Laboratory data

composition, source, Seebeck coefficient [μV/K]
"Zn4Sb3 (polycrystal, β, approximate peak value, semimetal, 675 K)", measured, 200
"Cu2SnTe3 (p-type, metallic, 298 K)", measured, 6
"TiS2 (P-3m1, 2e+20 carriers per cm³, CdI2 type, n-type, unintentionally doped, in the basal plane, 298 K)", measured, -250
W (293 K), measured, 1.3
"Ta (older Pb reference scale, 80 K)", measured, 0.78
"Mg2Si0.6Sn0.4 (1.8e+20 carriers per cm³, n-type, Sb-doped (y = 0.01), 298 K)", measured, -108
"Ni (99.98% pure, 373 K)", measured, -23.4
"GeTe (R3m, 7e+20 carriers per cm³, rhombohedral, p-type, carrier density at 300 K, 300 K)", measured, 28
"Fe2TiO5 (Cmcm, 1e+15 carriers per cm³, pseudobrookite, n-type)", measured, -132
Mo2N, measured, 2.18
Co9S8 (700 K), measured, -25
Ni3Al (1000 K), measured, -6.3
"VO1.02 (Fm-3m, NaCl type)", measured, -2
"Ba7.8Al14.9Si31.1 (type-I clathrate, n-type, heavily doped, carrier density of order 1e21 per cm3, along [001], 773 K)", measured, -93.5
"Ce2C3 (I-43d, polycrystal, Pu2C3 type, 293 K)", measured, -2.2
Cu (300 K), measured, 1.94